formula	transition pressure (measured) [GPa]
HfO2 (Pbca, powder, orthorhombic I, to orthorhombic II (cotunnite type), first appearance on compression, sluggish, 298 K)	26.5
USb (Fm-3m, NaCl type, to CsCl type (coordination 6 to 8))	9
InAs (Fm-3m, NaCl, from NaCl (tentative) to Cmcm (tentative), on pressure increase, 298 K)	9